Values from experiment

- Pt (triple point): melting point (experimental) 2045 K
- NbC (approximate): melting point (experimental) 3766 K
- CeIn3: melting point (experimental) 1490 K
- PSFCl2: melting point (experimental) 177 K
- Li2TiO3 (β): melting point (experimental) 1820 K
- Fe3O4 (I): melting point (experimental) 1867 K
- CuAlTe2: melting point (experimental) 1160 K
- Pd (99.5% commercial purity): melting point (experimental) 1828 K